NH4H2PO4 (at 1500 nm, in air, in the basal plane) by measurement -> refractive index 1.5
Ca(B(OH)4)2(H2O)2 (at 589 nm, hexahydroborite, greatest principal value) by measurement -> refractive index 1.5
Be3Al2(SiO3)6 (P6/mcc, at 589.3 nm, beryl, along c) by measurement -> refractive index 1.6
InSb (at wavelength near the band-gap wavelength, 298 K) by measurement -> refractive index 4.2
SiO2 (at 589 nm, quartz (citrine), in the basal plane) by measurement -> refractive index 1.5
BeSO4(H2O)4 (I4/mcm, along c) by measurement -> refractive index 1.4
Al2SiO4F2 (at 589 nm, topaz, natural crystal, about 4% of F replaced by OH, greatest principal value, 298 K) by measurement -> refractive index 1.6
Na2Al2Si3O10(H2O)2 (at 589 nm, natrolite) by measurement -> refractive index 1.5
BaSO4 (Pnma, at 589 nm, barite, greatest principal value, 298 K) by measurement -> refractive index 1.6
PbF2 by measurement -> refractive index 1.8
BaSi2O5 (Pnma, at 589 nm, sanbornite (β), greatest principal value) by measurement -> refractive index 1.6
Mg2Al2(CO3)4(OH)2(H2O)15 (at 589 nm, indigirite, in the basal plane) by measurement -> refractive index 1.5
MnSO3(H2O)3 (Pnma, at 589 nm, gravegliaite, least principal value) by measurement -> refractive index 1.6
Al2(SO4)2(OH)2(H2O)9 (at 589 nm, lapparentite, natural, minor Na and Mg, least principal value) by measurement -> refractive index 1.5
CaF2 (Fm-3m, at 589 nm, fluorite, U-doped, red) by measurement -> refractive index 1.4
Al2SiO5 (P-1, at 589 nm, kyanite, average of mineral's range, middle principal value) by measurement -> refractive index 1.7
KCl (infrared) by measurement -> refractive index 1.5
Pt(NH3)4Cl4 (greatest principal value) by measurement -> refractive index 2
Mg3SiO4F2 (at 589 nm, norbergite, least principal value) by measurement -> refractive index 1.5
Al(OH)3 (at 589 nm, II, greatest principal value) by measurement -> refractive index 1.6
Si (at 1000 nm, 298 K) by measurement -> refractive index 3.6
KCl (at 190 nm) by measurement -> refractive index 1.8
ZnSe (at 60 nm) by measurement -> refractive index 0.84
GeSb2Te4 (Fm-3m, film, at 650 nm, rock salt, metastable crystalline) by measurement -> refractive index 3.6